Values from experiment

[measured] Bi12TiO20: unit cell = a = 10.176 Å
[measured] Cd3As2 (tetragonal Zn3P2 type): unit cell = a = 8.94 Å, c = 12.65 Å
[measured] BaFeO3 (tetragonal perovskite type): unit cell = a = 3.98 Å, c = 4.01 Å
[measured] NaZnF3 (GdFeO3 type): unit cell = a = 5.415 Å, b = 5.587 Å, c = 7.775 Å
[measured] CaY(CO3)2F (synchysite): unit cell = a = 12.039 Å, b = 6.96 Å, c = 18.436 Å
[measured] GdRuSi (P4/nmm, CeFeSi type): unit cell = a = 4.173 Å, c = 6.586 Å
[measured] Li3Hg (Fm-3m, DO_3): unit cell = a = 6.55 Å
[measured] CuEuO2 (R-3m, delafossite): unit cell = a = 3.632 Å, c = 17.074 Å